## PaCl4
Lab-measured results
Curie temperature: 183 K